Experimental results

## In (for In)
Measured results
activation energy of diffusion: 0.78 eV

## Fe (bcc, for Co)
Measured results
activation energy of diffusion: 2.38 eV

## CaAl2Si2O8 (anorthite, exchange with CO-CO2 at 0.1 MPa, for O, 1281 to 1568 K)
Measured results
activation energy of diffusion: 1.679 eV

## SiO2 (amorphous, film, from ion drift mobility, for Na)
Measured results
activation energy of diffusion: 0.44 eV

## KCl (for Rb, 880 to 1036 K)
Measured results
activation energy of diffusion: 2.04 eV

## Si (transient-enhanced diffusion, BF2 implants, rapid thermal annealing above 900 C, not equilibrium, for B)
Measured results
activation energy of diffusion: 1.8 eV

## Al0.3Ga0.7As (film, delta-doped, 5 s post-growth anneals, for Si, 873 to 1273 K)
Measured results
activation energy of diffusion: 1.3 eV

## Ta (dilute limit, above 250 K, for H)
Measured results
activation energy of diffusion: 0.136 eV

## CdSe (at fixed Cd pressure, D varies as 1/pCd, for Se, 973 to 1273 K)
Measured results
activation energy of diffusion: 4.43 eV

## GaAs (for Tm)
Measured results
activation energy of diffusion: 1 eV

## Al (chemical diffusion from 0.86 at.% Cu alloy, for Cu, 730 to 838 K)
Measured results
activation energy of diffusion: 1.4137 eV

## GaAs (for S, 1023 to 1173 K)
Measured results
activation energy of diffusion: 2.95 eV

## Pb0.917Sn0.083 (for Pb)
Measured results
activation energy of diffusion: 0.84 eV

## RbCl (high-temperature region, for Kr)
Measured results
activation energy of diffusion: 0.56 eV

## Ge (for Ge, 822 to 1164 K)
Measured results
activation energy of diffusion: 3.14 eV

## Y2O3 (polycrystal, in air, from oxidation, for O, 1273 to 1773 K)
Measured results
activation energy of diffusion: 2.54 eV

## ZnO (for Al)
Measured results
activation energy of diffusion: 2.74 eV

## Ge (approximate value, for As, 923 to 1173 K)
Measured results
activation energy of diffusion: 2.5 eV

## PbSe (1e+18 carriers per cm³, for Cl)
Measured results
activation energy of diffusion: 0.45 eV

## Ta (bcc, for Ta)
Measured results
activation energy of diffusion: 4.4 eV

## ZnTe (in Te vapour, for Te, 1053 to 1223 K)
Measured results
activation energy of diffusion: 3.78 eV

## Hf (α, for C, 1373 to 2013 K)
Measured results
activation energy of diffusion: 3.235 eV

## Zn (for Zn, in the basal plane, 513 to 683 K)
Measured results
activation energy of diffusion: 1.09 eV

## LiNaSO4 (bcc high-temperature, cation self-diffusion, Na and Li not separated, Na dominates scattering, for Na)
Measured results
activation energy of diffusion: 0.32 eV

## Ni40Fe40B20 (amorphous, for B)
Measured results
activation energy of diffusion: 3.6 eV

## Ag (for Pb)
Measured results
activation energy of diffusion: 1.65 eV

## Ag (for Ag)
Measured results
activation energy of diffusion: 1.9514 eV

## GaP (for S, 1373 to 1573 K)
Measured results
activation energy of diffusion: 4.7 eV

## Ti0.98Al0.02 (β, for Al, 1256 to 1523 K)
Measured results
activation energy of diffusion: 0.94968 eV

## Co (for H, 1363 to 1689 K)
Measured results
activation energy of diffusion: 0.27 eV

## ZnS (above 1030 C, for Zn)
Measured results
activation energy of diffusion: 6.5 eV

## Fe (bcc, for C, 235 to 1073 K)
Measured results
activation energy of diffusion: 0.87371 eV